Experimental results

## NbB (300 to 1300 K)
Experimental results
linear thermal expansion coefficient: 12.9 10⁻⁶/K

## YBa2Cu3O6.92 (polycrystal, average, no preferred orientation, 293 K)
Experimental results
linear thermal expansion coefficient: 11.5 10⁻⁶/K

## Zr (873 K)
Experimental results
linear thermal expansion coefficient: 6.1 10⁻⁶/K

## Be2C (antifluorite, 298 to 1073 K)
Experimental results
linear thermal expansion coefficient: 10.4 10⁻⁶/K

## Si3N4 (ceramic, gas pressure sintered with alumina and yttria additions, glassy grain boundary phase, 298 to 1073 K)
Experimental results
linear thermal expansion coefficient: 2.8 10⁻⁶/K

## Si3N4 (α)
Experimental results
linear thermal expansion coefficient: 2.75 10⁻⁶/K

## LaRu2 (293 K)
Experimental results
linear thermal expansion coefficient: 8.8 10⁻⁶/K

## InSb (F-43m, zincblende, 300 K)
Experimental results
linear thermal expansion coefficient: 5.04 10⁻⁶/K